Measured properties

Al6SnTe10 (trigonal) was studied experimentally, and its unit cell equals a = 14.5 Å, c = 17.75 Å.

BaFe12O19 (P63/mmc, 298 K) was studied experimentally, and its unit cell equals a = 5.89 Å, c = 23.2 Å.

As measured, CZr6I12 (R-3, hexagonal axes) is found to have a unit cell of a = 14.51 Å, c = 10.01 Å.

KSr4(BO3)3 (orthorhombic) was studied experimentally, and its unit cell equals a = 11.04 Å, b = 11.99 Å, c = 6.88 Å.

As measured, FeP4 (monoclinic, 298 K) is found to have a unit cell of a = 4.62 Å, b = 13.67 Å, c = 7 Å.

As measured, Co2MnSn (Fm-3m, L2_1 Heusler) is found to have a unit cell of a = 5.98 Å.

Mg0.29Mn2O4(H2O)1.7 (monoclinic) was studied experimentally, and its unit cell equals a = 5.06 Å, b = 2.85 Å, c = 7.05 Å.

As measured, BaNiO3 (BaNiO3 type) is found to have a unit cell of c = 4.83 Å.